formula & method & elastic constant C44 [GPa] \\
\hline
Ni0.50Mn0.284Ga0.216 (5M martensite, pseudo-tetragonal) & experiment & 47.51 \\
ZnTe (300 K) & experiment & 31.2 \\
NiAl (Pm-3m, β2 (CsCl type), 298 K) & experiment & 113 \\
(NH4)2Cd2(SO4)3 (P213, cubic) & experiment & 20.4 \\